Values from experiment

composition	unit cell (measured)
Ba3Cu0.4Zn1.2Mn0.4Fe24O41 (P63/mmc, ceramic, Z-type hexaferrite, 298 K)	a = 5.88 Å, c = 52.29 Å
PtTe2 (P-3m1, CdI2 type)	a = 4.02 Å, c = 5.22 Å
K2CdNi(NO2)6 (J2_1 or related cubic structure)	a = 10.3 Å
NaAlSi2O6(H2O) (analcime)	a = 13.74 Å
Cs2AgBiBr6 (double perovskite)	a = 11.27 Å
RbAl(SO4)2(H2O)12 (alum)	a = 12.24 Å
Fe3S4 (monoclinic, NiAs-derivative)	a = 5.93 Å, b = 3.42 Å, c = 10.64 Å
NaAlH4 (I41/a)	a = 5.02 Å, c = 11.35 Å
KGd(WO4)2 (monoclinic I2/c)	a = 8.08 Å
BaBi4Ti4O15	a = 5.46 Å, b = 5.46 Å, c = 41.85 Å
NpO2 (Fm-3m, CaF2 type (C1))	a = 5.42 Å
WF6	a = 9.42 Å, b = 8.57 Å, c = 4.98 Å